Experimental results

According to lab measurements, Cu (Fm-3m, fcc, 273 K) has a heat capacity of 24.1 J/(mol K).
According to lab measurements, Ag (mean over range, 273 to 373 K) has a heat capacity of 24.8 J/(mol K).
In the laboratory, NaAlO2 (298.15 K) shows a heat capacity of 73.3 J/(mol K).
According to lab measurements, U (listed as c_v, 293 K) has a heat capacity of 26.9 J/(mol K).
In the laboratory, Ga2O3 (β, corrected for impurities, 300.79 K) shows a heat capacity of 92.05 J/(mol K).
In the laboratory, UO3 (gamma, 298 K) shows a heat capacity of 81.67 J/(mol K).
According to lab measurements, VO (298 K) has a heat capacity of 45 J/(mol K).
According to lab measurements, K (Im-3m, bcc, 298 K) has a heat capacity of 29.6 J/(mol K).